Table 9. Forbidden gap of some solids
Material	Eg (eV)
CaPt3P	0
PuPt3	0
PtTi3	0
SrPtGe3	0